Experiments find that Hg (α, rhombohedral) has a Debye temperature of 90 K.